Gd5Ge2Si1.54Sn0.46 (P21/c, monoclinic Gd5Si2Ge2 type, site A, 78% area, for Sn, 298 K) | experimental | quadrupole splitting 1.13 mm/s
Al2Si2O5(OH)4 (kaolinite, dilute Fe3+ substituting for Al, average of published data, for Fe) | experimental | quadrupole splitting 0.52 mm/s
(Mg0.93Fe0.07)3Si2O5(OH)4 (chrysotile, octahedral Fe3+, 29% of area, for Fe, 298 K) | experimental | quadrupole splitting 1.08 mm/s
NaFePO4 (maricite, Fe2+ at Fe site, for Fe) | experimental | quadrupole splitting 2.21 mm/s
FeTiO3 (ilmenite, ilmenite phase in lunar basalt, after heating to 800 C, for Fe, 84 K) | experimental | quadrupole splitting 1.06 mm/s
Gd2Fe14B (4e site, for Fe, 298 K) | experimental | quadrupole splitting 0.73 mm/s
Sn4(OH)6Cl2 (for Sn) | experimental | quadrupole splitting 1.59 mm/s
Fe5Ge3 (P63/mmc, β, B8_2, 2a site, paramagnetic state, for Fe, 520 K) | experimental | quadrupole splitting 0.21 mm/s
FeCO3 (siderite, natural mineral in paleosol, for Fe) | experimental | quadrupole splitting 1.77 mm/s
TbMn6Sn5.46In0.54 (Sn-2c site, moments along c, for Sn, 12 K) | experimental | quadrupole splitting 1.09 mm/s
FeTe2 (crystallised within annealed Ga-Te-Fe alloy, for Fe, 298 K) | experimental | quadrupole splitting 0.48 mm/s
Na2TeO3 (for Te, 80 K) | experimental | quadrupole splitting 5.78 mm/s